Mn15Si26
Bandgap: 0.7 eV

AuMn
Bandgap: 0 eV